compound, source, standard entropy [J/(mol K)]
"Ca4Al2(SO4)(OH)12(H2O)6 (AFm, 298 K)", experimental, 791.6
Cu2GeSe3 (298 K), experimental, 223.4
BiTaO4 (298.15 K), experimental, 149.1
Ag2SO4 (298 K), experimental, 200
"ZnF2(H2O)4 (includes residual entropy at 0 K, 298.15 K)", experimental, 225.8
"SiC (F-43m, beta (3C, zincblende), 298.15 K)", experimental, 16.61
CaMoO4 (tetragonal), experimental, 123
LiCl (298 K), experimental, 59.3
"Sm2O3 (monoclinic B-type, 298.15 K)", experimental, 151
CdCl2(H2O) (298 K), experimental, 170.7
BaH2 (orthorhombic), experimental, 63
"Pb2SO5 (lanarkite, 298.15 K)", experimental, 233.3
Fe0.95O (298 K), experimental, 59.4
"CrCl2 (Pnnm, orthorhombic, 298 K)", experimental, 114.6
CsIO4 (298 K), experimental, 184
CdSb (298 K), experimental, 92
BaSiO3 (298 K), experimental, 113
"NaAl3Si3O10(OH)2 (paragonite (ordered), 298 K)", experimental, 277.1
TlBr (298 K), experimental, 125.2
Gd2(SO4)3(H2O)8 (298.15 K), experimental, 651.9
Ce (298 K), experimental, 72.01
"S (monoclinic, 298 K)", experimental, 33.03
"CoSO4 (orthorhombic, 298 K)", experimental, 113.4
"NaHSO4 (P-1, triclinic, 298 K)", experimental, 113